Reported measurements

SiO2 (P222, low tridymite) | experimental | density 2.28 g/cm³
FeSbS (monoclinic) | experimental | density 6.72 g/cm³
VO1.23 (Fm-3m, NaCl type, 21.2% total lattice vacancies) | experimental | density 5.329 g/cm³
LaSi2 (I41/amd, ThSi2 type) | experimental | density 4.95 g/cm³
Fe3O4 (magnetite, inverse spinel) | experimental | density 5.18 g/cm³
Pu (I4/mmm, δ', face-centred tetragonal, 738 K) | experimental | density 15.99 g/cm³
Pu (alpha, 298 K) | experimental | density 19.8 g/cm³
Fe2(SO4)3(H2O)9 (hexagonal, 298 K) | experimental | density 2.1 g/cm³
HgSe (F-43m) | experimental | density 8.38 g/cm³
LiTh2(PO4)3 (Cc, monoclinic) | experimental | density 5.294 g/cm³
SrCa0.5Os0.5O3 (perovskite, from unit-cell volume) | experimental | density 6.018 g/cm³
Ca(Fe0.5Nb0.5)O3 (perovskite-type) | experimental | density 4.594 g/cm³
ZnGa2Te4 (structure assignment uncertain) | experimental | density 5.67 g/cm³
ZrBeSi (filled NiAs type) | experimental | density 4.95 g/cm³
Cu3(AsO4)2 (monoclinic) | experimental | density 5.16 g/cm³
Gd (Im-3m, bcc, phase above 1262 C, structure assignment uncertain) | experimental | density 7.8 g/cm³
ZrO2 (baddeleyite) | experimental | density 5.81 g/cm³
NdB4 (tetragonal, theoretical density) | experimental | density 5.83 g/cm³
(NH4)2Ni(SO4)2(H2O)6 (nickelboussingaultite) | experimental | density 1.92 g/cm³
MnO (cubic, 298 K) | experimental | density 5.37 g/cm³
CaCO3 (calcite, approximate specific gravity) | experimental | density 2.7 g/cm³
InF2 | experimental | density 6.1 g/cm³
K2U2O4(VO4)2(H2O)3 (P21/c, carnotite) | experimental | density 4.5 g/cm³
NdBr3 (orthorhombic) | experimental | density 5.35 g/cm³
MnS2 (Pa-3, pyrite, 301 K) | experimental | density 3.4816 g/cm³
Zn (hexagonal, 293.15 K) | experimental | density 7.14 g/cm³
Mn3O4 (298 K) | experimental | density 4.86 g/cm³
TiO (fcc) | experimental | density 4.888 g/cm³
KTeF5 (Pbcm, X-ray density) | experimental | density 3.54 g/cm³
MgO (ceramic, hot-pressed, under 0.5% impurities) | experimental | density 3.571 g/cm³
Ba6Ta2O11 (face-centered cubic) | experimental | density 6.79 g/cm³
AuAl (P21/m, distorted MnP (B31) type, X-ray density) | experimental | density 11 g/cm³